composition & method & saturation moment per atom [μB] \\
\hline
Tm6Mn23 & experiment & 1.1 \\
La2NiMnO6 (ceramic, double perovskite, low temperature) & experiment & 0.5 \\
DyCoAl (P63/mmc, MgZn2 type) & experiment & 2.2 \\
Fe60Pt20Si12B8 (amorphous, total moment divided by Fe atoms, 4.2 K) & experiment & 1.7 \\
Dy2Co7B3 (at 8 T, 4.2 K) & experiment & 1.3 \\
Fe16N2 (film, α', imperfectly ordered film about 40 nm thick, large cell volume) & experiment & 2.5 \\
CuCr2Se4 (spinel) & experiment & 0.71 \\
CuCr2O4 (tetragonally distorted normal spinel, approximate value) & experiment & 0.071 \\
FePd (P4/mmm, CuAu (L1_0) type, ordered, 290 K) & experiment & 1.5 \\
Co & experiment & 1.7 \\
MnGaGe (P4/nmm, Cu2Sb type) & experiment & 0.55 \\
La0.9Sr0.1MnO3 (measured at 90 K, not extrapolated to 0 K, 90 K) & experiment & 0.62 \\
U3Bi4 (I-43d, Th3P4 type) & experiment & 0.69 \\
CoV2O4 (spinel) & experiment & 0.17 \\
Ag2NiAlF7 (spontaneous moment, extrapolated to 0 K) & experiment & 0.0076 \\
Fe2F5(H2O)2 (powder, spontaneous moment, low temperature) & experiment & 0.063 \\